Reported measurements

## Pd (Fm-3m, fcc)
Measured results
bulk modulus: 189 GPa

## Zn (polycrystal, 293 K)
Measured results
bulk modulus: 70 GPa

## Mg1.82Fe0.18SiO4 (Imma, wadsleyite, adiabatic)
Measured results
bulk modulus: 166 GPa

## Ta (measurement temperature between 1 and 300 K)
Measured results
bulk modulus: 200 GPa

## V (Im-3m, bcc)
Measured results
bulk modulus: 162 GPa

## Pb (approximate rounded value)
Measured results
bulk modulus: 50 GPa

## YBa2Cu3O7 (oxygen-deficient O7-δ)
Measured results
bulk modulus: 103 GPa

## MnO (isothermal, 350 K)
Measured results
bulk modulus: 145 GPa

## Na (adiabatic, 299 K)
Measured results
bulk modulus: 6.9 GPa

## TlCdF3 (Pm-3m, cubic perovskite, adiabatic, from single-crystal elastic constants, 298 K)
Measured results
bulk modulus: 61 GPa

## Ho2O3 (Ia-3, cubic C-type, Birch-Murnaghan fit with pressure derivative 4)
Measured results
bulk modulus: 178 GPa

## SrTiO3 (powder, tausonite, isothermal)
Measured results
bulk modulus: 176 GPa

## RbCl (Fm-3m, rock salt, adiabatic, from single-crystal elastic constants, 298 K)
Measured results
bulk modulus: 16 GPa

## Al2O3 (R-3c, ceramic, α (corundum), 99.9% pure)
Measured results
bulk modulus: 228 GPa

## Al2O3 (trigonal, Reuss value derived from single-crystal elastic constants, 293 K)
Measured results
bulk modulus: 251 GPa

## Si (clathrate Si136, uncertainty 3 GPa, 298 K)
Measured results
bulk modulus: 90 GPa

## MgTi2O5 (Cmcm, karrooite, pseudobrookite type, ordered cations, isothermal, K' fixed at 4)
Measured results
bulk modulus: 165 GPa

## Y (P63/mmc, hcp)
Measured results
bulk modulus: 41 GPa

## Pd80Si20 (amorphous, derived from measured elastic constants, 298 K)
Measured results
bulk modulus: 160 GPa

## FeSi (bcc-type cubic, 300 K)
Measured results
bulk modulus: 225 GPa

## Ge (isothermal)
Measured results
bulk modulus: 80 GPa

## (Mg0.85Fe0.11)2H0.16SiO4 (Fd-3m, ringwoodite (γ, spinel structure), isothermal, hydrous, third-order Birch-Murnaghan fit to 45 GPa)
Measured results
bulk modulus: 175 GPa

## In
Measured results
bulk modulus: 39 GPa

## Ag (298 K)
Measured results
bulk modulus: 99 GPa